Laboratory data

compound	density (lab-measured) [g/cm³]
NiSO3(H2O)6 (P4/nbm, tetragonal)	1.828
Ag0.5Pb1.75GeSeS3 (cubic, calculated from X-ray cell)	6.221
KBr (300 K)	2.76
NiSO4(H2O)6 (C2/c, nickel-hexahydrite)	2.037
MgHAsO4(H2O)7 (roesslerite)	1.93
ThC (Fm-3m, NaCl type, X-ray density)	10.67
Bi2Mn4O10 (Pbam)	7.33
Er4C2I6 (Pnnm, X-ray density, 293 K)	5.87
KAlSi3O8 (microcline, natural gem, from specific gravity)	2.56
Cs2Ag2SnS4 (orthorhombic, calculated from X-ray cell)	4.796
GaPO4 (α-quartz homeotype, 298 K)	3.57
Pb (relative density, 298 K)	11.3
MoB (beta)	8.4
Pb3O4	9
GaAs (F-43m, zincblende, 300 K)	5.31
USi (orthorhombic)	10.4
ThCl4 (I41/amd, ThCl4 type, body-centred tetragonal, X-ray density)	4.6
H2O (ice Ih)	0.92
MoB (alpha)	8.8
Na8Si4Te10 (monoclinic, X-ray density)	3.885
(NH4)2SiF6 (cryptohalite, specific gravity)	2
Pt0.892Rh0.108	20.7
RhPS (pyrite-type derivative, 298 K)	6.14
SnCl2(H2O)2 (288 to 298 K)	2.7